{"formula": "Pb (cubic, 298 K)", "source": "lab-measured", "bulk modulus [GPa]": 44.76}
{"formula": "LiF (Fm-3m, rock salt, adiabatic, Hill average from single-crystal constants, 297 K)", "source": "lab-measured", "bulk modulus [GPa]": 72.31}
{"formula": "Na (Im-3m, bcc, extrapolated to 4.2 K from 78-195 K data, 4.2 K)", "source": "lab-measured", "bulk modulus [GPa]": 7.6}
{"formula": "Na0.95Ba0.05Nb0.95Ti0.05O3 (powder, orthorhombic, third-order Birch-Murnaghan fit, B' fixed at 4, 298 K)", "source": "lab-measured", "bulk modulus [GPa]": 164.5}
{"formula": "Cu (Fm-3m, fcc, Hill average from measured single-crystal constants, 4.2 K)", "source": "lab-measured", "bulk modulus [GPa]": 142}
{"formula": "MgO", "source": "lab-measured", "bulk modulus [GPa]": 162.5}
{"formula": "CaMgSi2O6 (C2/c, diopside, 300 K)", "source": "lab-measured", "bulk modulus [GPa]": 114}
{"formula": "Ni (isothermal, 298 K)", "source": "lab-measured", "bulk modulus [GPa]": 180.26}
{"formula": "ScH3 (hexagonal (hcp metal sublattice), pressure derivative 2.6)", "source": "lab-measured", "bulk modulus [GPa]": 103}
{"formula": "K (isothermal, 298 K)", "source": "lab-measured", "bulk modulus [GPa]": 3.38}
{"formula": "Mg2SiO4 (beta-phase)", "source": "lab-measured", "bulk modulus [GPa]": 174}
{"formula": "Al2O3 (R-3c, corundum, adiabatic, isotropic average, 298 K)", "source": "lab-measured", "bulk modulus [GPa]": 253.5}
{"formula": "Dy2SrAl2O7", "source": "lab-measured", "bulk modulus [GPa]": 188}
{"formula": "Ge (4-coordinate)", "source": "lab-measured", "bulk modulus [GPa]": 75}
{"formula": "Al2O3", "source": "lab-measured", "bulk modulus [GPa]": 249}
{"formula": "Ce0.7Lu0.3O1.85 (Fm-3m, powder, fluorite)", "source": "lab-measured", "bulk modulus [GPa]": 191}
{"formula": "Ca", "source": "lab-measured", "bulk modulus [GPa]": 16.8}
{"formula": "Mn2Si2O6 (C2/c, clinopyroxene HP-C2/c, high-pressure phase)", "source": "lab-measured", "bulk modulus [GPa]": 88}
{"formula": "B (γ-B28)", "source": "lab-measured", "bulk modulus [GPa]": 237}
{"formula": "Al2O3 (ceramic, average over several tests, density 3.9 g/cm3)", "source": "lab-measured", "bulk modulus [GPa]": 253}
{"formula": "Al2O3 (R-3c, corundum, isothermal, ruby, pressure derivative assumed 4)", "source": "lab-measured", "bulk modulus [GPa]": 257}
{"formula": "CaCO3 (aragonite, 298 K)", "source": "lab-measured", "bulk modulus [GPa]": 61.4}
{"formula": "CsI (Pm-3m, CsCl type, adiabatic, from single-crystal elastic constants, 286 K)", "source": "lab-measured", "bulk modulus [GPa]": 12.6}
{"formula": "Be4Si2O7(OH)2 (bertrandite, isothermal)", "source": "lab-measured", "bulk modulus [GPa]": 70}